Laboratory data

| compound | band gap [eV], experimental |
|---|---|
| CdTe (F-43m, zinc blende, low temperature, transmission and reflectivity) | 1.6 |